Measured properties

compound & method & microindentation hardness [kgf/mm²] \\
\hline
CaB6 (cubic) & experiment & 2740 \\
Cu2GeS3 (diamond type) & experiment & 390 \\
AgGaTe2 & experiment & 180 \\
UB2 (P6/mmm, C32) & experiment & 1510 \\
AgInTe2 & experiment & 190 \\
Cr23C6 (load 100 g) & experiment & 1663 \\
TiC (Fm-3m, NaCl type, 20 g load) & experiment & 3200 \\
ThC & experiment & 850 \\
UAl4 & experiment & 340 \\
MoB2 (P6/mmm, C32, hexagonal, 50 g load) & experiment & 2100 \\
ZnTe (20 g load) & experiment & 90 \\
Cr4B & experiment & 1350 \\
Cr3Si (Pm-3n, A15) & experiment & 1005 \\
InSb (F-43m, polycrystal, zincblende) & experiment & 217 \\
ThSi2 (I41/amd, Cc (tetragonal, α), 100 g load) & experiment & 1120 \\
ZrC (50 gf load) & experiment & 2600 \\